{"formula": "Be12Cr (298 K)", "source": "measured", "density [g/cm³]": 2.4}
{"formula": "Kr (solid, solid at the melting point)", "source": "measured", "density [g/cm³]": 2.8}
{"formula": "Li3Sb (P63/mmc, hexagonal, calculated density)", "source": "measured", "density [g/cm³]": 3}
{"formula": "BaSiO3(H2O)6 (orthorhombic, 298 K)", "source": "measured", "density [g/cm³]": 2.6}
{"formula": "Al2O3 (corundum, mean value for mineral)", "source": "measured", "density [g/cm³]": 4}
{"formula": "ZnF2(H2O)4 (orthorhombic)", "source": "measured", "density [g/cm³]": 2.3}
{"formula": "Mg2SiO4 (Pnma, forsterite, initial density before shock)", "source": "measured", "density [g/cm³]": 3.2}
{"formula": "Y3Al5O12 (298 K)", "source": "measured", "density [g/cm³]": 4.6}